## Cu2CdSnS4 (298 K)
Lab-measured results
unit cell: a = 5.59 Å

## TiS (R-3m, high-temperature form, NiAs superlattice)
Lab-measured results
unit cell: a = 3.42 Å, c = 26.4 Å